Measured properties

| formula | core-level binding energy [eV], measured |
|---|---|
| SrMn0.98Ni0.02O3 (powder, hexagonal perovskite, O 1s, lattice oxygen component, for O) | 529.1 |
| Cu2ZnSnS4 (film, 2p3/2, for Cu) | 932.6 |
| ZnO (1s, C 1s reference 285.0 eV, for O) | 530.5 |
| Rb (3d5/2, for Rb) | 111.5 |
| Ba0.9Mg0.1MnO3 (powder, 2H hexagonal perovskite, O 1s, lattice oxygen component; minor secondary phases present, for O) | 528.9 |
| As (3d3/2, for As) | 41.7 |
| KBr (3p1/2, for Br) | 189.3 |
| Cu (2p3/2, for Cu) | 932.1 |
| K2PtCl6 (2p, for Cl) | 199.1 |
| Fe2(WO4)3 (3d5/2, for W) | 1810.8 |
| Bi2Sr2CaCu2O8 (5d3/2, relative to Fermi level, approximate, for Bi) | 28.2 |
| Te (4d3/2, relative to Fermi level, for Te) | 41.8 |
| Ra (4d5/2, for Ra) | 603 |
| BaHf0.5Ti0.5O3 (film, 4f5/2, for Hf) | 18.8 |
| In (3d5/2, for In) | 443.83 |
| Na2SeO3 (3d, approximate, oxidation product on annealed Na-diffused CuInSe2, for Se) | 59 |
| NdBa0.5Sr0.5Co1.8Cu0.2O5 (P4/mmm, tetragonal double perovskite, 2p3/2, Cu+ component, oxygen content 5+delta, for Cu) | 931.4 |
| VOSO4 (V 2p3/2, for V) | 515.9 |
| K2BeF4 (3p, charging-corrected, relative to vacuum, for K) | 22.4 |
| Pu2O3 (4f5/2 main line, for Pu) | 437.4 |
| Na2SO3 (1s, for Na) | 1071 |
| WO3 (4f7/2, for W) | 36.5 |
| Ru(NH3)6Cl3 (3d5/2, for Ru) | 282.1 |
| Ge (3d, for Ge) | 29 |